Laboratory data

CaTb0.5Ta0.5O3 (ceramic, microwave frequency) | experimental | static permittivity 28
CaLa4Ti4O15 (P-3m1, ceramic, at 6.98 GHz, 94.8% dense) | experimental | static permittivity 41.1
CsBr (at 2 MHz, 298 K) | experimental | static permittivity 6.5
CdS (from infrared measurement, in the basal plane, 300 K) | experimental | static permittivity 8.7
La3Ga5SiO14 (langasite, average of several studies, along a) | experimental | static permittivity 19.04
Bi3.25Nd0.75Ti3O12 (ceramic) | experimental | static permittivity 148
BaTiO3 (Z-cut, poled piezoelectric) | experimental | static permittivity 1700
CuBr (F-43m, sphalerite) | experimental | static permittivity 9.9